- KPb2Cl5: melting point (lab-measured) 448 °C
- H2O (ice, ice point, by definition of scale): melting point (lab-measured) 0 °C
- SiCl4: melting point (lab-measured) -68.4 °C
- Ca12Al14O33 (stabilised by water): melting point (lab-measured) 1392 °C
- CdTe (maximum melting point): melting point (lab-measured) 1092 °C
- TlSnCl3: melting point (lab-measured) 244 °C
- PbSe: melting point (lab-measured) 1076 °C
- CoCl2: melting point (lab-measured) 732 °C
- La5Cu13Se14 (incongruent, peritectic): melting point (lab-measured) 1000 °C
- Al2O3 (R-3c, sapphire, lightly Ti3+-doped laser crystal): melting point (lab-measured) 2050 °C
- Se (listed as liquidus temperature): melting point (lab-measured) 217 °C
- ReF6 (body-centred cubic): melting point (lab-measured) 18.5 °C
- SbBr3: melting point (lab-measured) 96 °C
- KGd3Cl10 (congruent): melting point (lab-measured) 580 °C
- KMnF3 (congruent): melting point (lab-measured) 1032 °C
- ReOF5: melting point (lab-measured) 40.8 °C
- MoO3 (in air): melting point (lab-measured) 795 °C
- KAlSi3O8 (potassic feldspar, incongruent, to leucite plus liquid; approximate): melting point (lab-measured) 1150 °C
- Sm2Si2O7: melting point (lab-measured) 1777 °C
- Li6Si2O7 (incongruent): melting point (lab-measured) 1030 °C
- Ta0.215Re0.785 (χ, congruent): melting point (lab-measured) 2790 °C
- ZrC (approximate): melting point (lab-measured) 3550 °C
- Cr5B3 (Cr5B3 type): melting point (lab-measured) 1900 °C
- Tl2O: melting point (lab-measured) 579 °C
- TeBr4 (monoclinic): melting point (lab-measured) 363 °C
- Al2O3 (R-3c, sapphire, listed as softening temperature): melting point (lab-measured) 2030 °C
- CaSiO3 (wollastonite transforms to pseudowollastonite before melting): melting point (lab-measured) 1540 °C
- NaLiCO3: melting point (lab-measured) 514 °C
- CdDy2Te4 (incongruent (peritectic)): melting point (lab-measured) 1000 °C
- Zr (β (body-centered cubic)): melting point (lab-measured) 1852 °C
- CdSe (wurtzite): melting point (lab-measured) 1258 °C
- Co2Si: melting point (lab-measured) 1330 °C